Measured properties

According to lab measurements, TbTl3 (Pm-3m, AuCu3 type) has a melting point of 950 °C.
In the laboratory, TiC (film, fcc) shows a melting point of 3180 °C.
According to lab measurements, WC (hexagonal) has a melting point of 2785 °C.
In the laboratory, Cu (99.99% pure brazing filler, approximate value) shows a melting point of 1083 °C.
In the laboratory, NiSi (congruent) shows a melting point of 992 °C.
According to lab measurements, Nb has a melting point of 2469 °C.
In the laboratory, K2FeSi5O12 (leucite type, incongruent) shows a melting point of 900 °C.
In the laboratory, Ca2FeAlSiO7 (ferrigehlenite) shows a melting point of 1285 °C.
According to lab measurements, NH2Cl (solid) has a melting point of -66 °C.
According to lab measurements, Li2CO3 has a melting point of 726 °C.
In the laboratory, MoB (β) shows a melting point of 2560 °C.
According to lab measurements, NaCu(CN)2 has a melting point of 398 °C.
According to lab measurements, ZnCl2(H2O)3 has a melting point of 10 °C.
According to lab measurements, Fe(NO3)2(H2O)6 (congruent) has a melting point of 60 °C.
According to lab measurements, Fe3(PO4)2 (congruent) has a melting point of 1238 °C.
In the laboratory, La2O3 shows a melting point of 2350 °C.
According to lab measurements, MoF5 (monoclinic) has a melting point of 64 °C.
According to lab measurements, Hg2Br2 (vapour pressure above 1 atm) has a melting point of 407 °C.
According to lab measurements, DyI2 (R-3m, CdCl2 type) has a melting point of 659 °C.
According to lab measurements, UF6(XeF2) (congruent) has a melting point of 120 °C.
According to lab measurements, LiClO3(H2O)3 has a melting point of 8.3 °C.
According to lab measurements, TiO2 has a melting point of 1855 °C.
According to lab measurements, Sc2S3 (orthorhombic) has a melting point of 1775 °C.
According to lab measurements, Mg2TiO4 has a melting point of 1740 °C.